Measured properties

compound & method & electron mass [m_e] \\
\hline
CdTe & experiment & 0.09 \\
TlCl (polaron mass, low temperature) & experiment & 0.56 \\
SiC (P63mc, 6H, in the basal plane) & experiment & 0.35 \\
InN0.024As0.976 (film, 3.2e+18 carriers per cm³, 298 K) & experiment & 0.068 \\
Bi1.48Sb0.52Se3 (n-type, lower conduction band, 32 K) & experiment & 0.105 \\
AlSb (F-43m, zincblende, transverse) & experiment & 0.214 \\
Ge (Fd-3m, diamond, density-of-states, 300 K) & experiment & 0.55 \\
InSb (2e+17 carriers per cm³, n-type, liquid-nitrogen temperature, 77 K) & experiment & 0.023 \\
InP (band edge) & experiment & 0.079 \\
ZnS (P63mc, wurtzite, density-of-states, 300 K) & experiment & 0.28 \\
ZnS & experiment & 0.38 \\
ZnSe (conduction band edge) & experiment & 0.134 \\
AlSb (F-43m, zinc blende, conduction band minimum at X) & experiment & 0.39 \\
ZnO (P63mc, wurtzite) & experiment & 0.32 \\
SiC (6H, n-type, from plasmon frequency, in the basal plane) & experiment & 0.35 \\
CuInSe2 (approximate) & experiment & 0.09 \\